Experimental results

## Si (I41/amd, β (β-Sn type), to γ, hP1 BiIn type)
Measured results
transition pressure: 13.2 GPa

## BaSe (metallization)
Measured results
transition pressure: 61 GPa